Experimental results

By experiment, one obtains for EuS (extrapolated to 0 K, 0 K) a saturation magnetisation of 1.53 T.

By experiment, one obtains for TmFeO3 (orthoferrite, weak net moment) a saturation magnetisation of 0.014 T.

By experiment, one obtains for Mg0.45Cr0.4Fe0.7O2.1 (nominal composition 45MgO-20Cr2O3-35Fe2O3 mol%) a saturation magnetisation of 0.0509 T.

Measurements on Sr2FeMoO6 (double perovskite, low temperature) yield a saturation magnetisation of 0.339 T.

By experiment, one obtains for SrFe12O19 (P63/mmc, magnetoplumbite, 298 K) a saturation magnetisation of 0.48 T.

Measurements on Mn2Ru0.48Ga (film, L2_1, sputtered film on MgO (001), 300 K) yield a saturation magnetisation of 0.0264 T.

Measurements on YbFeO3 (orthorhombic distorted perovskite, weak ferromagnetism of canted antiferromagnet, along c) yield a saturation magnetisation of 0.0142 T.

Measurements on Mn0.57Ge0.43 (amorphous, film, 5 K) yield a saturation magnetisation of 0.411 T.

By experiment, one obtains for Fe (low-temperature limit) a saturation magnetisation of 2.2 T.

Measurements on Ca3Fe3.25V1.5Sc0.25O12 (garnet, 293 K) yield a saturation magnetisation of 0.038 T.

By experiment, one obtains for MnGaGe (293 K) a saturation magnetisation of 0.417 T.

Measurements on Co (300 K) yield a saturation magnetisation of 1.816 T.

Measurements on Sm2Fe17N3 (R-3m, Th2Zn17 type, 298 K) yield a saturation magnetisation of 1.54 T.

By experiment, one obtains for Ni (commercial-purity nickel, 99.4% Ni + Co) a saturation magnetisation of 0.61 T.

Measurements on FeOOH (α, goethite, approximate, weak ferromagnetism of antiferromagnet, 298 K) yield a saturation magnetisation of 0.0025 T.

By experiment, one obtains for MnFe2O4 (Fd-3m, film, spinel, conventional pulsed laser deposition, inversion 20%) a saturation magnetisation of 0.33 T.